Co2CuS4 (cubic) by measurement -> unit cell a = 9.477 Å
Ag3PO4 (H2_1) by measurement -> unit cell a = 6.01 Å
NiP2 (NiP2 type, monoclinic, in Ni-P-Sn sample annealed at 200 °C) by measurement -> unit cell a = 6.368 Å, b = 5.615 Å, c = 6.072 Å
TbMn6Sn6 (P6/mmm, HfFe6Ge6 type) by measurement -> unit cell a = 5.53 Å, c = 9.023 Å
Li(N2H5)BeF4 by measurement -> unit cell a = 8.896 Å, b = 9.82 Å, c = 5.142 Å
ThSiTe (powder, tetragonal) by measurement -> unit cell a = 4.19 Å, c = 18.18 Å
AgLa3SnSe7 (hexagonal) by measurement -> unit cell a = 10.805 Å, c = 6.246 Å
Tl2Ba1.4Sr0.6CaCu2O8 by measurement -> unit cell a = 3.833 Å, c = 29.018 Å
Ca3(PO4)2 (powder, whitlockite type, 298 K) by measurement -> unit cell a = 10.402 Å, c = 37.38 Å
VBr3 (R-3) by measurement -> unit cell a = 6.4 Å, c = 18.53 Å
La0.5Ca0.5MnO3 (powder, orthorhombic perovskite) by measurement -> unit cell a = 5.423 Å, b = 7.632 Å, c = 5.415 Å
Cu2GeS3 (tetragonal, low-temperature modification) by measurement -> unit cell a = 5.326 Å, c = 10.438 Å
Sn2SI2 (β, orthorhombic) by measurement -> unit cell c = 4.4 Å
Cs3Tm2Br9 (R-3c, powder, Cs3Tl2Cl9 type) by measurement -> unit cell a = 13.551 Å, c = 19.34 Å
KFeSi2O6 (leucite, tetragonal) by measurement -> unit cell a = 13.205 Å, c = 13.97 Å
FeS (P63/mmc, powder, NiAs type (1A,1C), 613 K) by measurement -> unit cell a = 3.531 Å, c = 5.779 Å
ZrSi (orthorhombic) by measurement -> unit cell a = 6.995 Å, b = 3.79 Å, c = 5.3 Å
RbAu (Pm-3m, CsCl type) by measurement -> unit cell a = 4.105 Å
Sr(Mg0.33Ta0.67)O3 (hexagonal ordered Ba(Sr0.33Ta0.67)O3 type perovskite) by measurement -> unit cell a = 5.652 Å, c = 6.951 Å
SrWO4 (I41/a, powder, scheelite) by measurement -> unit cell a = 5.417 Å, c = 11.956 Å
Cu7.3GeS5.3Br0.7 (cubic) by measurement -> unit cell a = 9.953 Å
Na12Ca3Fe2(Si6O18)2 (imandrite) by measurement -> unit cell a = 10.33 Å, b = 10.55 Å, c = 7.43 Å
Th0.941U0.059O2 (powder, 6 wt% UO2, 298 K) by measurement -> unit cell a = 5.585 Å
Fe2CdO4 (Fd-3m, spinel) by measurement -> unit cell a = 8.7 Å
Zr (Im-3m, β, bcc) by measurement -> unit cell a = 3.62 Å
La0.6Sr0.4MnO3 (perovskite, cubic or pseudocubic perovskite cell; oxygen content given as 3-x) by measurement -> unit cell a = 3.87 Å
CaMgFe(PO4)2(OH)(H2O)4 (segelerite) by measurement -> unit cell a = 14.826 Å, b = 18.75 Å, c = 7.307 Å
CeTl (Pm-3m, B2) by measurement -> unit cell a = 3.9 Å
Yb4Al0.5Si1.5O7.5N1.5 (monoclinic) by measurement -> unit cell a = 7.2 Å, b = 10.26 Å, c = 10.93 Å
Cs2PtCl6 (cubic) by measurement -> unit cell a = 10.215 Å
CuAg7HgPb7Sb24S48 (andreadiniite) by measurement -> unit cell c = 13.001 Å
Cu(HPO3H)2 by measurement -> unit cell a = 7.475 Å, b = 9.941 Å, c = 7.518 Å